{"formula": "NaNO2 (298 K)", "source": "experimental", "unit cell": "a = 3.6 Å, c = 5.35 Å"}
{"formula": "KGa11O17 (298 K)", "source": "experimental", "unit cell": "a = 5.8 Å, c = 23.5 Å"}
{"formula": "YBa2Cu3O6", "source": "experimental", "unit cell": "a = 3.854 Å, c = 11.82 Å"}
{"formula": "CaMn(SiO3)2 (johannsenite (diopside type), 298 K)", "source": "experimental", "unit cell": "c = 5.27 Å"}
{"formula": "Al6Ru (orthorhombic)", "source": "experimental", "unit cell": "a = 6.556 Å, b = 7.488 Å, c = 8.96 Å"}
{"formula": "TiGe2 (C54)", "source": "experimental", "unit cell": "a = 8.588 Å, b = 5.032 Å, c = 8.862 Å"}
{"formula": "Tl1.6Ca1.8Ba2Cu3.1O10.1 (Tl2223, body-centered tetragonal)", "source": "experimental", "unit cell": "a = 3.822 Å, c = 36.26 Å"}
{"formula": "AlCo (Pm-3m, CsCl type)", "source": "experimental", "unit cell": "a = 2.857 Å"}
{"formula": "TiC0.65 (film)", "source": "experimental", "unit cell": "a = 4.316 Å"}
{"formula": "Cs3Er2Br9 (R-3c, powder, Cs3Tl2Cl9 type)", "source": "experimental", "unit cell": "a = 13.577 Å, c = 19.37 Å"}
{"formula": "CaMgB6O11(H2O)11 (inderborite)", "source": "experimental", "unit cell": "a = 19.11 Å, b = 7.46 Å, c = 12.22 Å"}
{"formula": "LiBa2N (P42/nmc, 293 K)", "source": "experimental", "unit cell": "a = 7.98 Å, c = 14.263 Å"}
{"formula": "Te (trigonal)", "source": "experimental", "unit cell": "a = 4.46 Å, c = 5.93 Å"}
{"formula": "LaMnO3 (orthorhombic perovskite, 0.02% Mn4+, Pnma setting)", "source": "experimental", "unit cell": "a = 5.72 Å, b = 7.699 Å, c = 5.54 Å"}
{"formula": "Li2GeO3", "source": "experimental", "unit cell": "a = 9.634 Å, b = 5.481 Å, c = 4.843 Å"}
{"formula": "Y5Ir4Si10 (P4/mbm, Sc5Co4Si10 type)", "source": "experimental", "unit cell": "a = 12.599 Å, c = 4.234 Å"}